Reported measurements

Cu0.52Zn0.48 (β, disordered, chemical interdiffusion coefficient, for Zn, 753 to 983 K) | experimental | diffusion prefactor D0 0.0069 cm²/s